Laboratory data

In the laboratory, Li (to fcc, 300 K) shows a transition pressure of 7.5 GPa.